MoRh2 is a metal, with no forbidden gap. YMoB4 (E_g = 0.28 eV) is a narrow-gap material. Tl2Mo6Se6 is a metal, with no forbidden gap. LaFe0.5Mo0.5O3 (E_g = 2.03 eV) is a semiconductor.